When Mg3B7O13Cl (orthorhombic boracite) is measured, the unit cell is c = 12.07 Å.
When Al2O3 (δ) is measured, the unit cell is a = 7.96 Å, b = 7.96 Å.
Researchers measured Cu2CdGeSe4 (β, orthorhombic) and found that its unit cell is c = 6.597 Å.
Researchers measured Na2SiO3(H2O)5 (triclinic) and found that its unit cell is a = 6.68 Å, b = 7.93 Å, c = 8.55 Å.
When SrTiO3 (Pm-3m, cubic perovskite, above 105 K) is measured, the unit cell is a = 3.905 Å.
Researchers measured K3NbO4 and found that its unit cell is a = 12.05 Å, b = 14.34 Å, c = 10.5 Å.
Researchers measured RuO2 and found that its unit cell is a = 4.49 Å, c = 3.106 Å.
Researchers measured Rb0.5(VO)(PO4)(H2O)1.5 and found that its unit cell is a = 6.285 Å, b = 6.291 Å, c = 6.849 Å.
When Be5Fe (Fd-3m, C15, stable only above about 1000 C) is measured, the unit cell is a = 5.875 Å.
When Na0.44Bi0.44Ca0.12Ti0.88Hf0.12O3 (P4bm, ceramic, tetragonal perovskite P4bm, nominal composition, coexisting with R3c phase, 298 K) is measured, the unit cell is a = 5.5 Å, c = 3.892 Å.
Researchers measured Ca2B6O11(H2O)5 (monoclinic) and found that its unit cell is a = 8.743 Å, b = 11.264 Å, c = 6.102 Å.
When SiO2 (Fd-3m, high-cristobalite, high-temperature form) is measured, the unit cell is a = 7.131 Å.